Measured properties

formula & method & optical gap [eV] \\
\hline
VO2 (threshold of d-d transitions, optical absorption) & experiment & 0.6 \\
MgO (table mostly from optical gaps) & experiment & 8.0 \\
CeFe4P12 (Im-3, filled skutterudite, optical) & experiment & 0.23 \\
GaAs1.71 (amorphous, film, molecular beam deposited, As/Ga = 1.71, optical absorption, 298 K) & experiment & 0.75 \\
CaO & experiment & 6.9 \\
IrS3 (direct, 300 K) & experiment & 2.0 \\
Zn0.12Cd0.88Se (approximate one-photon absorption edge) & experiment & 1.92 \\
LiNbO3 (indirect, optical absorption) & experiment & 3.28 \\
LiF (approximate one-photon absorption edge) & experiment & 11.6 \\
SiC (F-43m, cubic (β), indirect exciton gap, i.e. gap minus exciton binding energy, 4.2 K) & experiment & 2.39 \\
Cu2O (film, approximate, optical absorption edge) & experiment & 2.0 \\
Na2Si136 (Fd-3m, powder, type II clathrate, reflectance and transmission) & experiment & 1.8 \\
ZnS (film, cubic, direct Tauc plot, in HgSe/ZnS bilayer, optical transmission) & experiment & 3.6 \\
NiO (energy at half of first maximum beyond gap, electron energy-loss spectroscopy) & experiment & 3.7 \\
TiO2 (rutile, indirect transitions) & experiment & 2.9 \\
GaP (approximate value, 298 K) & experiment & 2.25 \\
Li3GaN2 (Ia-3, Li3AlN2 type, optical absorbance and photoacoustic, 298 K) & experiment & 4.15 \\
PbSe (edge taken at absorption coefficient about 100 cm-1, low resolution, optical transmission, 298 K) & experiment & 0.26 \\
Al2O3 (UV absorption edge) & experiment & 8.55 \\
In2O3 (R-3c, corundum (α)) & experiment & 3.7 \\
Ta2O5 (film, ion-beam sputtered, deposition run 7 of 9, ellipsometry and transmittance fit) & experiment & 4.26 \\
RhAs2 (direct, 300 K) & experiment & 1.15 \\
Hg0.835Cd0.165Te (degenerate n-type, Burstein-Moss shifted, effective donors 4e16 cm-3, infrared transmission, 77 K) & experiment & 0.08 \\
ZnTe (film, sputtered, substrate at 350 °C) & experiment & 2.42 \\
LiCaAlF6 (optical absorption edge) & experiment & 10.7 \\
La4InSbS9 (P41212) & experiment & 2.07 \\
WO3 (film, sputtered at 11.44% O2 partial pressure, on glass, optical absorption Tauc plot) & experiment & 3.04 \\
LaGdCuO4 (charge-transfer gap, taken at optical conductivity peak, reflectivity, in the basal plane, 290 K) & experiment & 1.8 \\
ZnO (P63mc, film, wurtzite, direct, undoped, sputtered at 150 C, optical absorption) & experiment & 3.33 \\
TiO2 (I41/amd, film, anatase, indirect, 1% Nb-doped, deposited at 500 and 600 °C, Tauc plot) & experiment & 3.21 \\
Si0.84Ge0.16 (amorphous, film, hydrogenated (a-SiGe:H), H content not stated; E04 gap, where absorption reaches 10^4 cm-1, optical absorption) & experiment & 1.83 \\
ZnO (film, doped with 2 at.% Al, sputtered at 275 C, optical absorption) & experiment & 3.41 \\